Values from experiment

Researchers measured Sn (400 K) and found that its thermal conductivity is 63 W/(m K). When SiO2 (along c, 323 K) is measured, the thermal conductivity is 10.7 W/(m K). Researchers measured Nb2Be17 (1033 K) and found that its thermal conductivity is 32.6 W/(m K). Researchers measured Ni (smelted pure nickel, 373 K) and found that its thermal conductivity is 82.872 W/(m K). Researchers measured Ta (solid at melting point, 3250 K) and found that its thermal conductivity is 70 W/(m K). When Ag (373 K) is measured, the thermal conductivity is 409 W/(m K). When (Y0.2Nd0.2Sm0.2Eu0.2Yb0.2)4Al2O9 (ceramic, monoclinic, spark plasma sintered, equimolar rare earths) is measured, the thermal conductivity is 1.5 W/(m K). When MgCl2(H2O)6 (solid) is measured, the thermal conductivity is 0.7 W/(m K). When Cu (commercial-purity copper CA110) is measured, the thermal conductivity is 391 W/(m K). When Sb (273 K) is measured, the thermal conductivity is 22.5 W/(m K). When ZrSiO4 (zircon, single crystal or low-porosity sintered, 673 K) is measured, the thermal conductivity is 5.02 W/(m K). Researchers measured Ca5(PO4)3F (polycrystal, fluorapatite, 298 K) and found that its thermal conductivity is 1.37 W/(m K). Researchers measured Ag (99.9% purity, 273.15 K) and found that its thermal conductivity is 410.54 W/(m K). Researchers measured Al2O3 (ceramic, 99.8% purity, 6 um grains) and found that its thermal conductivity is 30 W/(m K). When Cu0.735Ni0.265 (25 wt% Ni, 293 K) is measured, the thermal conductivity is 29 W/(m K). Researchers measured Al (average over 0-100 C, 273.15 to 373.15 K) and found that its thermal conductivity is 228 W/(m K).